Table 3. Band gap of some solids
Material	E_g (eV)
PRuTi	0
InP	1.35